Values from experiment

- TiO2 (P42/mnm, rutile, 287 to 371 K): heat capacity (experimental) 57 J/(mol K)
- LaCl3 (298 K): heat capacity (experimental) 98 J/(mol K)